Experimental results

By experiment, one obtains for ZnO (film, direct, codoped with 1% Co and 2% In, Tauc plot) an optical gap of 3.2 eV. Measurements on AlN (film, atomic layer deposited) yield an optical gap of 6.2 eV. By experiment, one obtains for SiO2 (amorphous, fundamental absorption edge) an optical gap of 9.0 eV. Measurements on CdS (film, chemical bath deposited, pH 10, as-grown) yield an optical gap of 2.5 eV. Measurements on WSe2 (monolayer, approximate value) yield an optical gap of 1.8 eV. By experiment, one obtains for TiO2 (undoped, Kubelka-Munk UV-vis) an optical gap of 3.3 eV. Measurements on CuGaS2 (77 K) yield an optical gap of 2.5 eV. Measurements on TiO2 (powder, undoped, direct-transition Tauc plot, UV-Vis reflectance Tauc plot) yield an optical gap of 3.2 eV. By experiment, one obtains for NiO an optical gap of 4.0 eV. Measurements on Si (indirect transition, Kubelka-Munk plot) yield an optical gap of 1.2 eV. Measurements on Fe2O3 (R-3c, film, hematite, direct, spray-pyrolysis film, optical absorption Tauc plot) yield an optical gap of 2.1 eV. Measurements on Al0.05Sn0.95O2 (P42/mnm, film, rutile, direct allowed, nominal 5% Al, sol-gel film, Tauc plot) yield an optical gap of 3.3 eV.